formula	density (experimental) [g/cm³]
CoIn2S4 (Fd-3m, spinel)	4.7
PbCu3(VO4)2Cl2 (Ibam, leningradite, measured specific gravity)	4.8
NiAs2 (Pbca, pararammelsbergite, 298 K)	7.2
FeSO4(H2O)7	1.9
Na2LiFeSi6O15 (Cmce, emeleusite, measured specific gravity)	2.8
CuTlSe2 (I-42d, chalcopyrite, low-temperature form)	7.1
BeO (P63mc, bromellite, calculated from measured cell)	3
Na6Mg2(SO4)(CO3)4 (tychite)	2.6
Li2Sb (P-62c, Mg2Ga type, directly measured density)	3.8
Zn2.33Sb0.67O4 (Fd-3m, spinel)	6.2
Pb6SO4F10 (F222, pseudograndreefite, calculated from X-ray cell)	7.1
Mg4.57Mn2.29Zn1.14(SO4)(OH)14(H2O)4 (mooreite)	2.5
KCl (Fm-3m, sylvite)	2
NpCl4 (tetragonal)	4.9
InI (orthorhombic, 298 K)	5.3
Co3(AsO4)2(H2O)8 (C2/m, erythrite)	3.2